Values from experiment

formula	cohesive energy (measured) [kJ/mol]
Sb	264.6
Sb (enthalpy of atomisation at 298 K, 298 K)	268.2
Ni (standard sublimation enthalpy, 298 K)	430.1
As (atomization enthalpy at 25 C, 298 K)	302.5
Ir (0 K)	668
Sc (standard enthalpy of atomisation from the element's standard state, not 0 K energy)	378
Ru (enthalpy of formation of monatomic gas at 298 K, 298 K)	656.8
Si (enthalpy of atomisation at 298.15 K, 298 K)	453.5
Bi (enthalpy of atomization at 298 K, from standard state, 298 K)	209.6
Ra (enthalpy of atomization at 298 K, 298 K)	159
C (atomisation enthalpy at 298 K, from the element's standard state, 298 K)	716.67
Te (atomisation enthalpy at 298 K, 298 K)	196.73
Ir (sublimation enthalpy at 298.15 K, 298 K)	669
Na (atomization enthalpy at 298 K, not 0 K, 298 K)	107.5
As	300
Rb (sublimation enthalpy to atoms at 298 K, 298 K)	82